[experimental] Tl3AsSe3 (along [100]): longitudinal speed of sound = 2.15 km/s
[experimental] NaCl (Fm-3m, rock salt, Hill average from single-crystal constants, 297 K): longitudinal speed of sound = 4.528 km/s